Cr2O3 (773 K) was studied experimentally, and its linear thermal expansion coefficient equals 8.4 10⁻⁶/K.
V (bcc, 291 to 373 K) was studied experimentally, and its linear thermal expansion coefficient equals 9.12 10⁻⁶/K.